In the laboratory, Cd (along c, 93 to 133 K) shows a linear thermal expansion coefficient of 59 10⁻⁶/K.

In the laboratory, KI (Fm-3m, NaCl structure, 600 K) shows a linear thermal expansion coefficient of 45.8 10⁻⁶/K.

In the laboratory, MgO (powder, coarse-grained sample, 533 K) shows a linear thermal expansion coefficient of 15 10⁻⁶/K.

In the laboratory, TiB2 (along c, 1273 to 2573 K) shows a linear thermal expansion coefficient of 11.2 10⁻⁶/K.

In the laboratory, VC (Fm-3m, NaCl type) shows a linear thermal expansion coefficient of 7.3 10⁻⁶/K.

In the laboratory, Ca2MnO3.8F0.2 (I4/mmm, powder, K2NiF4 type, mean above 500 C, where c has its minimum, along c) shows a linear thermal expansion coefficient of 7.3 10⁻⁶/K.

In the laboratory, CaF2 (473 K) shows a linear thermal expansion coefficient of 22.4 10⁻⁶/K.

According to lab measurements, Sn (α, 300 K) has a linear thermal expansion coefficient of 5.2 10⁻⁶/K.

In the laboratory, Hg (solid, along a, 150 K) shows a linear thermal expansion coefficient of 37.3 10⁻⁶/K.

In the laboratory, Co (along c, 306 to 373 K) shows a linear thermal expansion coefficient of 16.1 10⁻⁶/K.

In the laboratory, La0.90Sr0.10Ga0.76Mg0.19Fe0.05O3 (ceramic, perovskite, oxygen-deficient, O3-delta, 300 to 1473 K) shows a linear thermal expansion coefficient of 11.6 10⁻⁶/K.

According to lab measurements, Sb (R-3m, A7, 298 K) has a linear thermal expansion coefficient of 11 10⁻⁶/K.

According to lab measurements, SiO2 (amorphous, quartz glass, transparent quartz glass, 393 to 693 K) has a linear thermal expansion coefficient of 0.6 10⁻⁶/K.

According to lab measurements, MgO (Fm-3m, periclase, 293 to 373 K) has a linear thermal expansion coefficient of 11.2 10⁻⁶/K.

In the laboratory, Th (at STP) shows a linear thermal expansion coefficient of 12 10⁻⁶/K.

In the laboratory, MgTiO3 (R-3, geikielite, 25 C value of fit over 23-1212 C, along a, 298 K) shows a linear thermal expansion coefficient of 9.4 10⁻⁶/K.

According to lab measurements, U (β, in the basal plane) has a linear thermal expansion coefficient of 23 10⁻⁶/K.

In the laboratory, Te (in the basal plane, 293 to 333 K) shows a linear thermal expansion coefficient of 27 10⁻⁶/K.

According to lab measurements, YBa2Cu3O7 (powder, along c, 298 to 723 K) has a linear thermal expansion coefficient of 17 10⁻⁶/K.

According to lab measurements, Si3N4 has a linear thermal expansion coefficient of 1.6 10⁻⁶/K.

According to lab measurements, YAlO3 (Nd-doped, along b) has a linear thermal expansion coefficient of 11.7 10⁻⁶/K.

According to lab measurements, BeO (ceramic, 99% BeO ceramic, 298 to 573 K) has a linear thermal expansion coefficient of 6.8 10⁻⁶/K.

According to lab measurements, WC (hexagonal) has a linear thermal expansion coefficient of 4.5 10⁻⁶/K.

According to lab measurements, ZrW2O8 (cubic, 298 K) has a linear thermal expansion coefficient of -8.7 10⁻⁶/K.